Laboratory data

formula & method & saturation magnetostriction [10⁻⁶] \\
\hline
Tb0.67Dy0.33 (P63/mmc, hcp, under 8.1 MPa axial compressive stress, along b, 77 K) & experiment & 5750 \\
Fe78Si6B8C8 (amorphous, melt-quenched ribbon, 298 K) & experiment & 31.4 \\
Ni (relative to demagnetized state, along [111]) & experiment & -27.1 \\
Fe (bcc, along [110]) & experiment & -10 \\
Ni0.98Co0.02Fe2O4 (polycrystal, non-oriented polycrystal, 298 K) & experiment & -26 \\
Mn0.60Fe2.40O4 (along [111], 293 K) & experiment & 45 \\
Fe0.81Ga0.19 (polycrystal, A2, directionally grown rod, 120 mm/h, along rod axis, medium <001> texture, 46.3 MPa compressive prestress) & experiment & 135 \\
Co0.8Fe2.2O4 (Fd-3m, spinel, along [100]) & experiment & -515 \\
Ni0.49Fe0.51 (approximate composition, typical value, along [100]) & experiment & 7 \\
Dy (P63/mmc, hcp, 78 K) & experiment & 1400 \\
Ni (polycrystal) & experiment & -33 \\
Li0.5Fe2.5O4 (spinel, 298 K) & experiment & -8 \\
Tb3Fe5O12 (garnet, along [100], 298 K) & experiment & -3.3 \\
Ni0.56Fe2.44O4 (polycrystal) & experiment & 0 \\
Fe0.75Cr0.25 (composition approximate, along [111], 298 K) & experiment & -1.07 \\
Fe0.870Si0.130 (7 wt% Si, along [111]) & experiment & 3 \\
Ni97.6Co0.5Sn1.4 (polycrystal, 290 K) & experiment & -27.5 \\
Fe0.413Co0.587 (polycrystal, at 900 Oe) & experiment & 68 \\
Fe (α, along [100]) & experiment & 21 \\
MnFe2O4 (along [111], 298 K) & experiment & 10 \\
Fe73Co27 & experiment & 35 \\
Fe0.938Si0.062 (3.2 wt% Si, grain-oriented alloy, along [100]) & experiment & 23 \\
Fe76.6Al1.3Si16.33N5.8 (film) & experiment & 0.5 \\
Fe83Ga17 (polycrystal, <001>-textured rod, along rod axis, annealed and water quenched, no prestress) & experiment & 232 \\
Fe78.1Al21.9 (along [111]) & experiment & 25 \\
Tb (polycrystal, 78 K) & experiment & 1230 \\
(Fe0.83Ga0.17)99.9Tb0.1 (directionally solidified, (100)-oriented, trace Tb doping, along [100]) & experiment & 255 \\
Co0.8Fe2.2O4 (before magnetic field annealing, along [100]) & experiment & -515 \\
Fe78.1Al21.9 (along [100]) & experiment & 75 \\
Fe0.81Ga0.19 (film, as-deposited on Si(100)) & experiment & 50 \\
Fe84.6Al15.4 (along [100]) & experiment & 89 \\
Ni (polycrystal, soft) & experiment & -40 \\